Values from experiment

composition, source, superconducting temperature [K]
"NbSe2 (C27, hexagonal)", experimental, 7.2
"Bi2Sr2CaCu2O8.2 (Bi-2212, maximum versus oxygen content, excess oxygen about 0.2)", experimental, 95
"LaIrSi (P213, LaIrSi (ZrOS) type)", experimental, 2.3
La3Al, experimental, 6.16
"FeSe (bulk, ambient pressure)", experimental, 9
Bi2Sr2CuO6 (Bi-2201), experimental, 12
"Bi2Sr2CaCu2O8 (2212, oxygen content nominal)", experimental, 80
HgIn, experimental, 3.81